Reported measurements

[lab-measured] Ag3SbS3: density = 5.8 g/cm³
[lab-measured] Na2SO4 (293 to 298 K): density = 2.68 g/cm³
[lab-measured] BaMn2Fe16O27 (W-type, X-ray density): density = 5.31 g/cm³
[lab-measured] Mo (given as specific gravity): density = 10.2 g/cm³
[lab-measured] SmFe11Ti (I4/mmm, ThMn12 type, theoretical density from lattice constants): density = 7.6785 g/cm³
[lab-measured] La2O2S (hexagonal): density = 5.75 g/cm³
[lab-measured] Pm (dhcp, 298 K): density = 7.264 g/cm³
[lab-measured] SnSb (R-3m, trigonal): density = 6.94 g/cm³